Values from experiment

formula, source, unit cell
Gd6Br7C2, experimental, "a = 20.748 Å, b = 3.819 Å, c = 11.885 Å"
"Fe0.585W0.415 (μ, hexagonal axes)", experimental, "a = 4.764 Å, c = 25.85 Å"
"PrNi2.2Ga2.8 (P6/mmm, CaCu5 type)", experimental, "a = 5.365 Å, c = 4.04 Å"
"Y3CoFe3SiO12 (Ia-3d, garnet)", experimental, a = 12.296 Å
"CeFe3CoSb12 (Im-3, polycrystal, 4.4e+21 carriers per cm³, filled skutterudite, 298 K)", experimental, a = 9.114 Å
"ZnP2 (red, tetragonal)", experimental, "a = 5.08 Å, c = 18.59 Å"
"K2.15Pb1.70Sb8.15Se15 (monoclinic, 298 K)", experimental, "a = 17.164 Å, b = 4.149 Å, c = 21.684 Å"
BaB6, experimental, a = 4.262 Å
ZnLa (cubic), experimental, a = 3.758 Å
"Nb2C (β, hexagonal)", experimental, a = 5.4 Å
MgAl2O4 (face-centred cubic), experimental, a = 8.083 Å
"Mn (α, cubic, 58 atoms per cell)", experimental, a = 8.894 Å